CuInSe2 is characterized by a bandgap of about 1.02 eV. For CsInSnS4, the bandgap is about 2.92 eV.